Laboratory data

Y3Al0.4Cr0.4Fe4.2O12 (Ia-3d, powder, garnet, against α-Fe at room temperature; tetrahedral (d) site, for Fe, 298 K) by measurement -> isomer shift 0.14 mm/s
KSbF6 (relative to InSb, for Sb, 77 K) by measurement -> isomer shift 12 mm/s
Yb (170Yb, against YbAl2, for Yb) by measurement -> isomer shift 0 mm/s
CuFe2S3 (cubic, centre shift vs Fe, tetrahedral Fe3+, for Fe, 298 K) by measurement -> isomer shift 0.22 mm/s
Na2Fe5Si8O24H2 (riebeckite, relative to Fe foil, Fe2+ at M(1), for Fe, 298 K) by measurement -> isomer shift 1.1 mm/s
KFe3(SO4)2(OH)6 (powder, jarosite, relative to alpha-Fe; K-rich natural mineral, Chino mine, for Fe, 77 K) by measurement -> isomer shift 0.48 mm/s
FeN0.102 (Fm-3m, austenite, vs alpha-Fe at room temperature; Fe with two nearest N and N in second shell (ordered-model fit), for Fe) by measurement -> isomer shift 0.29 mm/s
Si (dilute Au impurity in host (197Pt-doped), relative to Au metal, for Au, 4.2 K) by measurement -> isomer shift 3.3 mm/s